CdTe (bulk, approximate) by measurement -> zone-centre LO phonon 21.1 meV
GaN (P63mc, wurtzite, E1) by measurement -> zone-centre LO phonon 93 meV
InSb (298 K) by measurement -> zone-centre LO phonon 24 meV
GaP (F-43m, zincblende) by measurement -> zone-centre LO phonon 50.7 meV
AgBr by measurement -> zone-centre LO phonon 17.3 meV
GaN (P63mc, wurtzite) by measurement -> zone-centre LO phonon 92.6 meV
AlN (hexagonal, E1) by measurement -> zone-centre LO phonon 113.2 meV
ZnO (P63mc, wurtzite) by measurement -> zone-centre LO phonon 72 meV
AgBr (7 K) by measurement -> zone-centre LO phonon 17.1 meV
Ge (p-type, doped) by measurement -> zone-centre LO phonon 38 meV
InSb (F-43m, zincblende) by measurement -> zone-centre LO phonon 24.3 meV
Ge by measurement -> zone-centre LO phonon 37.3 meV
GaN (film, approximate, from replica spacing) by measurement -> zone-centre LO phonon 92 meV
AgCl (1.8 K) by measurement -> zone-centre LO phonon 24 meV
Ga0.62Al0.38As (AlAs-like mode, 300 K) by measurement -> zone-centre LO phonon 46.75 meV
Hg0.788Cd0.212Te (HgTe-like mode) by measurement -> zone-centre LO phonon 17.1 meV